Nb (Im-3m, bcc, dilute limit, for T) by measurement -> diffusion prefactor D0 0.00044 cm²/s
Ni (chemical diffusion, 0-16.5 at% V, for V, 1373 to 1573 K) by measurement -> diffusion prefactor D0 0.287 cm²/s